| Crystal | $E_g$ (eV) |
|---|---|
| PbBi2O6 | 1.92 |
| BiSBr | 1.88 |